Reported measurements

Task: give the experimental result for Co (self-diffusion, high-temperature data, for Co).
Answer: activation energy of diffusion 61.9 kcal/mol

Q: What activation energy of diffusion has been measured for Pd0.85Ni0.15 (for T)?
A: 5.7 kcal/mol.